Measured properties

[lab-measured] Mg6Si4O10(OH)8 (at 589 nm, antigorite, Fe-free end, greatest principal value): refractive index = 1.552
[lab-measured] ZrO2 (film, at 550 nm, reactive low voltage ion plated, arc current 40 A, O2 pressure 10e-4 mbar): refractive index = 2.194
[lab-measured] MgAl2(PO4)2(OH)2(H2O)8 (at 589 nm, gordonite): refractive index = 1.543
[lab-measured] SnO2 (P42/mnm, at 589 nm, cassiterite, least principal value): refractive index = 1.99
[lab-measured] (NH4)2SO4 (at 589 nm, least principal value, 298 K): refractive index = 1.5209
[lab-measured] BePbF4 (at 589 nm, greatest principal value): refractive index = 1.62
[lab-measured] ZrO2 (film): refractive index = 1.93
[lab-measured] Pt (at 640 nm): refractive index = 1.99
[lab-measured] Ag (at 700 nm): refractive index = 0.075
[lab-measured] CdFe2O4 (at 671 nm): refractive index = 2.39
[lab-measured] Co(NH3)3(NO2)3 (second of two listed entries, greatest principal value): refractive index = 1.756
[lab-measured] Ta2O5 (film, at 400 nm, ion-assisted, 500 eV O2+, maximum versus current density): refractive index = 2.25
[lab-measured] SiO2 (at 514.5 nm, quartz, in the basal plane): refractive index = 1.548
[lab-measured] Y3Al5O12 (7.5% Yb-doped): refractive index = 1.82
[lab-measured] NaI (at 1000 nm, cubic): refractive index = 1.74
[lab-measured] PbS (at 632 nm, 298 K): refractive index = 4.3